| formula | bond length [Å], experimental |
|---|---|
| Au (foil reference value, for Au-Au) | 2.87 |
| KTlBr4(H2O)2 (for Tl-Br) | 2.58 |
| CrBr2 (distorted CdI2 type, four shorter bonds of 4+2 coordination, for Cr-Br) | 2.54 |
| Ni2SiO4 (olivine, mean of 6 bonds, M1 site, for Ni-O) | 2.078 |